Measured properties

W (film, film sputtered with Xe) by measurement -> superconducting temperature 5.5 K
Bi2Sr2Ca2Cu3O10 (polycrystal, Bi2223, transition in mixed-phase Bi-Sr-Ca-Cu-O specimen) by measurement -> superconducting temperature 105 K
Tl2Ba2Ca2Cu3O10 (fully oxygenated at ~350 C) by measurement -> superconducting temperature 116 K
Ba0.72Rb0.28BiO3 by measurement -> superconducting temperature 29 K
RhZr2 (I4/mcm, C16) by measurement -> superconducting temperature 11.1 K
K3C60 (fcc, diamagnetic onset) by measurement -> superconducting temperature 19.8 K
(Fe2As2)(Ca6(Al0.33Ti0.67)4O11) (polycrystal, onset, nominal composition) by measurement -> superconducting temperature 38 K
Tl2Ba2CaCu2O8 (2212, oxygen deficient) by measurement -> superconducting temperature 83 K
Hg0.8Tl0.2Ba2Ca2Cu3O8 (ceramic, zero resistance, as-synthesized) by measurement -> superconducting temperature 125 K
YBa2Cu4O8 (124) by measurement -> superconducting temperature 82 K
Rb0.25WO3 (hexagonal tungsten bronze) by measurement -> superconducting temperature 7 K
La2CuO4.11 by measurement -> superconducting temperature 43 K
V3Au (A15, approximate, after heat treatment at 1000 C and 600 C) by measurement -> superconducting temperature 2.2 K
Nb0.9Pt0.1 by measurement -> superconducting temperature 2.5 K
Ga (amorphous, film, quench-condensed) by measurement -> superconducting temperature 8.5 K
HgBa2CuO4 (tetragonal Hg-1201) by measurement -> superconducting temperature 94 K
W51C37Ga12 (amorphous, film, focused-ion-beam-induced deposit, approximate value) by measurement -> superconducting temperature 5.5 K
MoN (Fm-3m, film, B1, magnetron sputtered, broad transition, N-defective) by measurement -> superconducting temperature 11.2 K
Ru0.45V0.55 by measurement -> superconducting temperature 4 K
HgBa2CuO4.5 by measurement -> superconducting temperature 94 K
TaPt (P42/mnm, CrFe type (tetragonal)) by measurement -> superconducting temperature 1 K
BSr2Ca4Cu5O13 by measurement -> superconducting temperature 85 K
V3Si (Pm-3n, polycrystal, A15, stoichiometric, arc-melted) by measurement -> superconducting temperature 16.3 K
Tm2Fe3Si5 (primitive tetragonal, upper transition of reentrant superconductor) by measurement -> superconducting temperature 1.3 K
CuMo3S4 (Chevrel phase) by measurement -> superconducting temperature 10.5 K
YRuB2 (oP16 (LuRuB2 type)) by measurement -> superconducting temperature 7.8 K
TlBa2CuO4.5 (nominal composition) by measurement -> superconducting temperature 50 K
Ba2EuCu3O7 (one rounded value for the whole rare-earth series) by measurement -> superconducting temperature 90 K
IrLaSi2 (CeNiSi2 type) by measurement -> superconducting temperature 2.03 K
PbMo6S8 (R-3, Chevrel phase) by measurement -> superconducting temperature 12.6 K
TiO (Fm-3m, rocksalt) by measurement -> superconducting temperature 1 K
YBa1.9La0.1Cu3O7 (nominal O7) by measurement -> superconducting temperature 95 K